Reported measurements

Experiments find that NaCl (pure, microhardness) has a Vickers hardness of 26 kgf/mm².